Experimental results

composition & method & Néel temperature [°C] \\
\hline
LaCrO3 (perovskite type, orthorhombic) & experiment & 8.8 \\
Fe2O3 (R-3c, hematite (α, corundum type), disappearance of Zeeman splitting) & experiment & 690 \\
NiS (P63/mmc, α, NiAs type, coincides with metal-nonmetal transition) & experiment & -13 \\
NiO (approximate value) & experiment & 235 \\
Mn1.04Pt0.96 (P4/mmm, CuAuI type) & experiment & 610 \\
NiO (rock salt) & experiment & 250 \\